{"formula": "Mg3Si2O5(OH)4 (Cm, at 589 nm, antigorite, greatest principal value)", "source": "experimental", "refractive index": 1.57}
{"formula": "Na6Ca(CO3)(AlSiO4)6(H2O)2 (at 589 nm, cancrinite, single listed value)", "source": "experimental", "refractive index": 1.52}